Laboratory data

composition	density (measured) [g/cm³]
ZrSiO4 (I41/amd, zircon)	4.69
PbS (Fm-3m, powder, NaCl type, 299 K)	7.599
Sr (298 K)	2.62
H2O (P63/mmc, ice Ih, 223 K)	0.924
CaSO4 (anhydrite, specific gravity, approximate)	2.96
KAl2(AlSi3O10)(OH)2 (muscovite)	2.83
Zn4Be3(SiO4)3S (genthelvite, calculated from X-ray cell)	3.72
UN	14.31
Ca16(Al16Si32O88(OH)16)(OH)16(H2O)26 (I4/mcm, roggianite, calculated from X-ray cell)	2.36
NaSb (P21/c, monoclinic, calculated density)	4.03
Ag (printed as specific gravity)	10.517
Fe3C	7.7